AgLu is a metallic conductor, and has no bandgap. LuNiBC is metallic, so its bandgap is 0 eV. Lutetium phosphate (LuPO₄)'s bandgap is approximately 8.27 eV. For lutetia (Lu₂O₃), Eg = 5.5 eV. Lutetium aluminium garnet has a bandgap of around 7.0 eV. Lutetium orthovanadate's bandgap is 3.8 eV.